Reported measurements

composition, source, density [g/cm³]
"MnCl2 (scacchite, 298 K)", lab-measured, 2.977
"MgSO4(H2O) (kieserite, 298 K)", lab-measured, 2.57
Mn3O4 (α), lab-measured, 4.72
"Al2SiO5 (P-1, kyanite, specific gravity, rounded)", lab-measured, 3.6